composition & method & unit cell \\
\hline
BeI2 (orthorhombic high-temperature form, phase above 350 C) & experiment & a = 11.63 Å, b = 16.7 Å, c = 16.48 Å \\
PmOCl (P4/nmm, PbFCl type) & experiment & a = 4.02 Å, c = 6.74 Å \\
CaCO3 (vaterite) & experiment & a = 4.13 Å, b = 7.15 Å, c = 8.48 Å \\
ErCo4B (P6/mmm, CeCo4B type, 298 K) & experiment & a = 4.97 Å \\
CrB (Bf CrB type) & experiment & a = 2.97 Å, b = 7.86 Å, c = 2.93 Å \\
PuF6 (orthorhombic Pnma) & experiment & a = 9.95 Å, b = 9.02 Å \\
LuSBr (FeOCl type) & experiment & a = 5.27 Å, b = 4 Å, c = 8.09 Å \\
TiV (Im-3m, A2 (bcc)) & experiment & a = 3.16 Å \\
Na0.67NbSe2 (powder, ζ, alkali content x approximately 2/3) & experiment & a = 3.48 Å, c = 15.37 Å \\
Nb5As3 (Hf5As3 type) & experiment & a = 26.07 Å, b = 3.52 Å, c = 11.79 Å \\
Y6MnGe2S14 (hexagonal) & experiment & c = 5.75 Å \\
AsNCa3 (orthorhombic Pbnm anti-perovskite, 15 K) & experiment & a = 6.72 Å, b = 6.71 Å, c = 9.52 Å \\
ScBe13 (Fm-3c, NaZn13 type) & experiment & a = 10.08 Å \\
Gd2SiO4Te (orthorhombic, 153 K) & experiment & a = 6.17 Å, b = 7.06 Å, c = 11.06 Å \\
Al & experiment & a = 4.03 Å \\
Ag6Mo10O33 (triclinic cell) & experiment & a = 7.59 Å, b = 8.31 Å, c = 11.42 Å \\
Cu2CdSiSe4 (wurtz-stannite, 300 K) & experiment & a = 7.99 Å, b = 6.82 Å \\
Mn2O3 (bixbyite, orthorhombic) & experiment & a = 9.42 Å, b = 9.42 Å, c = 9.4 Å \\
BeCu2 (β cI2) & experiment & a = 2.8 Å \\
IF7 (cubic, 163 K) & experiment & a = 6.28 Å \\
La(OH)3 (P63/m, Y(OH)3 type) & experiment & a = 6.52 Å, c = 3.86 Å \\
NiTe2 (P-3m1, melonite) & experiment & a = 3.84 Å, c = 5.27 Å \\
Ga3Ni2 (P-3m1, D5_13 type) & experiment & a = 4.06 Å, c = 4.9 Å \\
KSnS2 (trigonal) & experiment & a = 3.67 Å, c = 25.61 Å \\
NOOsF7 (cubic) & experiment & a = 5.14 Å \\
SnTe (Fm-3m, polycrystal, cubic, main phase of sintered pellet with SnO2 and Te) & experiment & a = 6.34 Å \\
Au5Al2 (hexagonal) & experiment & a = 7.71 Å, c = 41.9 Å \\
La (β (fcc)) & experiment & a = 5.3 Å \\
Mg3Cr2(SiO4)3 (Ia-3d, knorringite) & experiment & a = 11.62 Å \\
Mo3C2 (η (hexagonal), annealed at 2000 C, 40 at.% total C) & experiment & a = 3 Å, c = 14.55 Å \\
K2Mo6S6 (P63/m) & experiment & a = 8.76 Å, c = 4.42 Å \\
AgNaMn2Fe(PO4)3 (alluaudite type) & experiment & a = 12.09 Å, b = 12.68 Å, c = 6.5 Å \\